Measured properties

By experiment, one obtains for Cu (pure, annealed, 100% IACS) a resistivity of 1.724 μΩ cm.
By experiment, one obtains for Cd (273 K) a resistivity of 6.67 μΩ cm.
By experiment, one obtains for UN (Fm-3m, rock salt) a resistivity of 208 μΩ cm.
By experiment, one obtains for TaS2 (hexagonal, in the basal plane) a resistivity of 150 μΩ cm.